Reported measurements

## ZnSe (film, band edge of film on GaAs, photoreflectance)
Lab-measured results
band gap: 2.7 eV

## SiO2 (α-quartz, approximate)
Lab-measured results
band gap: 9.0 eV

## AlN (300 K)
Lab-measured results
band gap: 6.2 eV

## BaGa2Sb2 (orthorhombic, approximate)
Lab-measured results
band gap: 0.3 eV